Values from experiment

When Nb3Si (amorphous, film, sputtered or co-evaporated metallic glass) is measured, the superconducting temperature is 3.9 K.